Laboratory data

GdCo11.5Fe0.5B6 (g site, Fe-substituted Co sublattice, for Co, 4 K) by measurement -> ordered moment 0.22 μB